| composition | diffusion prefactor D0 [cm²/s], measured |
|---|---|
| ZrSiO4 (I41/amd, zircon, dry, for O) | 1.33 |
| V (for Fe, 1115 to 1444 K) | 0.6 |
| Cu (interdiffusion, at 0 at.% Al, for Al, 985 to 1270 K) | 0.131 |
| Ag2S (for Cu, 443 to 993 K) | 0.00012 |